Task: give the experimental result for K2CrO4 (orthorhombic).
Answer: formation enthalpy -1398 kJ/mol

Task: give the experimental result for BaUO3 (cubic, derived from samples BaUO3.20 and BaUO3.06, 298.15 K).
Answer: formation enthalpy -1690 kJ/mol

Q: What formation enthalpy has been measured for CaCl2 (deformed rutile, 298 K)?
A: -796 kJ/mol.

Q: What formation enthalpy has been measured for ZrSiO4 (zircon, 298 K)?
A: -2033.4 kJ/mol.

Q: What formation enthalpy has been measured for NbCl5 (298 K)?
A: -797.1 kJ/mol.

Task: give the experimental result for MgO (298 K).
Answer: formation enthalpy -601 kJ/mol

Q: What formation enthalpy has been measured for Cu0.61Zn0.39 (α, 298 K)?
A: -9.38 kJ/mol.

Task: give the experimental result for UO3(H2O)0.85 (α, 298.15 K).
Answer: formation enthalpy -1491.9 kJ/mol